Reported measurements

DyAlGa (P6/mmm, AlB2 type) by measurement -> Curie-Weiss temperature 1 K
TbNi12B6 by measurement -> Curie-Weiss temperature -10 K
FeTi by measurement -> Curie-Weiss temperature -22 K
CrSb2 (fit over 300-800 K) by measurement -> Curie-Weiss temperature -500 K
ThFe4As12 (Im-3, filled skutterudite, modified Curie-Weiss fit with temperature-independent term) by measurement -> Curie-Weiss temperature -83.7 K
FeP (Pnma) by measurement -> Curie-Weiss temperature -50 K
Cr2S3 (rhombohedral, fitted over 245-940 K) by measurement -> Curie-Weiss temperature -610 K
MnTe (hexagonal layered cation lattice) by measurement -> Curie-Weiss temperature -690 K